Laboratory data

RbScO2 (R-3m, powder, α, α-NaFeO2 type) | experimental | unit cell a = 3.25 Å, c = 19.2 Å
YOBr | experimental | unit cell a = 3.84 Å, c = 8.24 Å